Measured properties

compound & method & formation enthalpy [kcal/mol] \\
\hline
KH (298 K) & experiment & -15.2 \\
InBr (298 K) & experiment & -41.9 \\
FeCl3 & experiment & -93.4 \\
CsF (298 K) & experiment & -132 \\